Reported measurements

GaAs (approximate value, with AlAs, GaAs's edge is higher) by measurement -> size of the valence band offset 550 meV
ZnSe (with CdSe) by measurement -> size of the valence band offset 230 meV
Zn0.85Cd0.15Se (with Zn0.84Mn0.16Se) by measurement -> size of the valence band offset 30 meV
Cd0.54Zn0.46Se (with MgSe) by measurement -> size of the valence band offset 560 meV
In0.53Ga0.47As (lattice-matched, type I, approximate, with InP) by measurement -> size of the valence band offset 350 meV
Zn0.76Cd0.24Se (strained quantum well, heavy hole, mainly strain-induced, approximate, with ZnSe, Zn0.76Cd0.24Se's edge is higher) by measurement -> size of the valence band offset 60 meV
Al0.46In0.54As (film, MOVPE, from self-consistent Schrodinger-Poisson analysis, with InP, Al0.46In0.54As's edge is higher, 300 K) by measurement -> size of the valence band offset 272 meV
Al0.2In0.8P (film, light hole, staggered type II, strained multiple quantum well, with InP, Al0.2In0.8P's edge is higher) by measurement -> size of the valence band offset 29 meV
In0.53Ga0.47As (approximate, summary of several experiments, with In0.52Al0.48As) by measurement -> size of the valence band offset 200 meV